{"formula": "NaSnS2", "source": "measured", "unit cell": "a = 3.69 Å"}
{"formula": "N2O2 (monoclinic, 98 K)", "source": "measured", "unit cell": "a = 5.811 Å, b = 3.96 Å, c = 6.55 Å"}
{"formula": "Gd2CuO4 (tetragonal)", "source": "measured", "unit cell": "a = 3.89 Å, c = 11.85 Å"}
{"formula": "TeAuCl7", "source": "measured", "unit cell": "a = 7.564 Å, b = 7.72 Å, c = 8.964 Å"}
{"formula": "CaTeO3 (P43, tetragonal)", "source": "measured", "unit cell": "a = 12.107 Å, c = 11.091 Å"}
{"formula": "PbTiO3 (P4mm, tetragonal perovskite)", "source": "measured", "unit cell": "a = 3.902 Å, c = 4.143 Å"}
{"formula": "KAl2(AlSi3O10)(OH)2 (muscovite)", "source": "measured", "unit cell": "a = 5.19 Å, b = 9 Å, c = 20.04 Å"}
{"formula": "Cu3PS3Se (orthorhombic)", "source": "measured", "unit cell": "a = 7.371 Å, b = 6.421 Å, c = 6.156 Å"}
{"formula": "LiFePO4 (powder, olivine, 200 nm particles, no air exposure)", "source": "measured", "unit cell": "b = 6.008 Å, c = 4.692 Å"}
{"formula": "Cu9Sb2", "source": "measured", "unit cell": "a = 10.85 Å, c = 8.62 Å"}
{"formula": "Fe0.965Ni0.01Sn0.025 (α, Sn-saturated at 600 C, 1 wt% Ni, 5.2 wt% Sn)", "source": "measured", "unit cell": "a = 2.885 Å"}
{"formula": "K6Sn2Te6 (monoclinic)", "source": "measured", "unit cell": "a = 9.59 Å, b = 13.654 Å, c = 9.606 Å"}